Values from experiment

KB5O8(H2O)4 (5 g load, along b) | measured | Vickers hardness 82.5 kgf/mm²
TiC (film, deposited by hollow cathode evaporation) | measured | Vickers hardness 3400 kgf/mm²
Cu (natural mineral, mean of reported values) | measured | Vickers hardness 92 kgf/mm²
Ag (polycrystal, 99.97% purity, 473 K) | measured | Vickers hardness 22 kgf/mm²
BeF2 (amorphous) | measured | Vickers hardness 200 kgf/mm²
TiB2 | measured | Vickers hardness 3300 kgf/mm²
Cr7C3 | measured | Vickers hardness 1776 kgf/mm²
MoS2 (amorphous, jordisite, natural mineral) | measured | Vickers hardness 178 kgf/mm²